Measured properties

Researchers measured Hf (averaged over directions, 1000 K) and found that its linear thermal expansion coefficient is 7.98 10⁻⁶/K. Researchers measured Al2O3 (α, along c, 273 to 1723 K) and found that its linear thermal expansion coefficient is 9.03 10⁻⁶/K. Researchers measured Al2O3 (ceramic, α, 99.5% alumina, commercial sintered ceramic, 298 to 973 K) and found that its linear thermal expansion coefficient is 8.1 10⁻⁶/K. When U2O(PO4)2 (β, along b) is measured, the linear thermal expansion coefficient is -7.4 10⁻⁶/K. When Al2O3 (sapphire, along c, 293 K) is measured, the linear thermal expansion coefficient is 5.38 10⁻⁶/K. Researchers measured ZrO2 (monoclinic, along a, 1383 K) and found that its linear thermal expansion coefficient is 8.7 10⁻⁶/K. When NdS is measured, the linear thermal expansion coefficient is 14.4 10⁻⁶/K. Researchers measured Si3Al3O3N5 (ceramic, β-Sialon, 273 to 1473 K) and found that its linear thermal expansion coefficient is 3.04 10⁻⁶/K. Researchers measured Mg0.7Zn0.3 (amorphous, melt-quenched metallic glass, 298 K) and found that its linear thermal expansion coefficient is 25.5 10⁻⁶/K. When CuFe2O4 (spinel, 1073 K) is measured, the linear thermal expansion coefficient is 11.2 10⁻⁶/K. When Tm is measured, the linear thermal expansion coefficient is 13.3 10⁻⁶/K. When SrTiO3 (303 to 773 K) is measured, the linear thermal expansion coefficient is 10.2 10⁻⁶/K.